Values from experiment

Experiments find that CuCl2 (298 K) has a formation enthalpy of -209 kJ/mol.